Laboratory data

compound	bond length (measured) [Å]
FeSiF6(H2O)6 (water, second H, for O-H)	0.92
Rb5Zr4F21 (average, second ZrF7 polyhedra site, for Zr-F)	2.08
CeTe (Fm-3m, NaCl type (B1), for Ce-Te)	3.18
Bi4Ge3O12 (I-43d, eulytine, shorter of two Bi-O distances, for Bi-O)	2.19